Measured properties

According to lab measurements, Ni53.7Mn26.4Ga19.9 (solidification temperature, to B2' phase) has a melting point of 1392 K. In the laboratory, Cd(NO3)2(H2O)4 shows a melting point of 332.7 K. In the laboratory, Na2Th(MoO4)3 (incongruent) shows a melting point of 1161 K. According to lab measurements, CsCl (Fm-3m, NaCl type) has a melting point of 915 K. According to lab measurements, NdCrO3 (approximate) has a melting point of 2675 K. In the laboratory, Nb3B4 shows a melting point of 3208 K. In the laboratory, Cu (polycrystal, oxygen-free copper, 99.95%) shows a melting point of 1356 K. According to lab measurements, Tc has a melting point of 2428 K. According to lab measurements, LaP5O14 (congruent) has a melting point of 1368 K. According to lab measurements, InCl2 has a melting point of 509 K. According to lab measurements, As (α) has a melting point of 1090 K. In the laboratory, P (Hittorf (violet), monoclinic) shows a melting point of 893 K. In the laboratory, AsI3 (FeCl3 type) shows a melting point of 414 K. According to lab measurements, Ca2SiO4 (melts from the high-temperature solid phase) has a melting point of 2403 K. In the laboratory, YCl3 shows a melting point of 987 K. In the laboratory, ZnSb (Pbca, orthorhombic) shows a melting point of 819 K. According to lab measurements, PoCl2 has a melting point of 628.15 K. According to lab measurements, NbC has a melting point of 3870 K. In the laboratory, Al (99.996% purity) shows a melting point of 933.5 K. According to lab measurements, Co3(PO4)2 has a melting point of 1433 K. In the laboratory, F2 (solid) shows a melting point of 53.58 K. In the laboratory, Fe2O3 shows a melting point of 1864 K. According to lab measurements, Pd0.2Ni0.8 has a melting point of 1552 K. In the laboratory, OF2 (solid) shows a melting point of 50 K.